Measured properties

formula, source, band gap [eV]
"InAs (direct, mainly room-temperature values)", measured, 0.36
NiO, measured, 3.5